Values from experiment

- Ag (at 500 nm): refractive index (measured) 0.13
- Mg6Fe2(CO3)(OH)16(H2O)4 (P63/mmc, at 589 nm, sjögrenite, along c): refractive index (measured) 1.559
- Nd2O3 (at 589 nm, only one index listed): refractive index (measured) 2
- Al2SiO5 (at 589 nm, andalusite, single representative index of anisotropic mineral): refractive index (measured) 1.64